Laboratory data

Experiments find that ThGe (Fm-3m, NaCl type) has a melting point of 1800 °C.

Experiment gives BeO (ceramic, sintered, bulk density 2.8 g/cm3) a melting point of 2570 °C.

Experiment gives H2S2 a melting point of -90 °C.

Experiments find that Cu2MnGeS4 (incongruent) has a melting point of 999 °C.

Experiments find that Fe (ingot iron, approximate) has a melting point of 1538 °C.

Experiment gives Sm a melting point of 1080 °C.

Experiments find that CS2 has a melting point of -109 °C.

Experiment gives CoCl2 (in hydrogen chloride gas) a melting point of 724 °C.

Experiments find that Cu6Ge2Se6 has a melting point of 534 °C.

Experiment gives VO (NaCl type) a melting point of 1900 °C.

Experiments find that CaCl2 has a melting point of 775 °C.

Experiment gives P4O10 (O'-form, orthorhombic) a melting point of 580 °C.